composition	bond length (experimental) [Å]
GaF3 (for Ga-F)	1.88
LiN3 (C2/m, mean of 6 neighbours, for Li-N)	2.26